According to lab measurements, Ni0.51Ti0.49 (polycrystal, austenite, uniaxial loading, strain up to 0.001, 310 K) has a Young's modulus of 62.3 GPa.
According to lab measurements, SiC (F-43m, film, 3C, polished, 20 nm indentation depth, 298 K) has a Young's modulus of 395 GPa.
In the laboratory, Y shows a Young's modulus of 63.74 GPa.
In the laboratory, SiO2 (amorphous) shows a Young's modulus of 72 GPa.
In the laboratory, SiC (polycrystal, chemical vapour composite, beta-SiC seeded with alpha-SiC grains, 298 K) shows a Young's modulus of 457 GPa.
In the laboratory, B shows a Young's modulus of 393 GPa.
According to lab measurements, Au (polycrystal, hard drawn) has a Young's modulus of 78.5 GPa.
According to lab measurements, Mo (Im-3m, bcc) has a Young's modulus of 301 GPa.
According to lab measurements, Si (film, nanocrystalline, pristine) has a Young's modulus of 92 GPa.
In the laboratory, Pd77.5Cu6Si16.5 (amorphous) shows a Young's modulus of 94.5 GPa.
According to lab measurements, SiO2 (amorphous, silica filament) has a Young's modulus of 72.4 GPa.
In the laboratory, TiB2 (approximate value, 1273 K) shows a Young's modulus of 510 GPa.
According to lab measurements, AlNi2Ti (reaction phase in brazed joint) has a Young's modulus of 262.3 GPa.
In the laboratory, In2Se3 (α, derived from measured elastic tensor, along [100]) shows a Young's modulus of 105.48 GPa.
According to lab measurements, AlN has a Young's modulus of 294 GPa.
In the laboratory, C (polycrystal, diamond, white CVD diamond, polished growth surface, 1000 mN load) shows a Young's modulus of 1000.1 GPa.
In the laboratory, Ga2O3 (C2/m, β, suspended LPCVD nanoflakes, extracted from multimode resonances) shows a Young's modulus of 261 GPa.
In the laboratory, UB4 (P4/mbm, ThB4 type) shows a Young's modulus of 440 GPa.
According to lab measurements, Si (film, polycrystalline LPCVD film, 500 nm grains) has a Young's modulus of 164 GPa.
In the laboratory, Ta (fibre or wire) shows a Young's modulus of 185 GPa.
According to lab measurements, W (same maximum and minimum, isotropic) has a Young's modulus of 392.27 GPa.
In the laboratory, Ti (polycrystal, commercially pure TA2, static, 293 K) shows a Young's modulus of 107.9 GPa.
According to lab measurements, Al2O3 (ceramic, sintered) has a Young's modulus of 338 GPa.
In the laboratory, Si (film, polycrystalline silicon (polysilicon)) shows a Young's modulus of 140 GPa.